{"formula": "BeBr2", "source": "experimental", "heat of fusion [kJ/mol]": 10}
{"formula": "GdI3 (β)", "source": "experimental", "heat of fusion [kJ/mol]": 54}
{"formula": "BaO", "source": "experimental", "heat of fusion [kJ/mol]": 58}
{"formula": "Hg (solid)", "source": "experimental", "heat of fusion [kJ/mol]": 2.2}